{"formula": "LiIO3 (at 632.8 nm, along c, 298 K)", "source": "measured", "refractive index": 1.7351}